Measured properties

Ti5Si3 (298 K) was studied experimentally, and its formation enthalpy equals -138.6 kcal/mol.